Values from experiment

Experiment gives Fe2O3 (α, for Fe) an ordered moment of 5 μB.
Experiments find that NiS2 (composite of 1.0 and 0.6 muB components, below weak-ferromagnetic transition, non-unique structure, for Ni) has an ordered moment of 1.17 μB.